| Compound | Band gap (eV) |
|---|---|
| CuFeO₂ | 1.5 |
| CuWO₄ | 2.3 |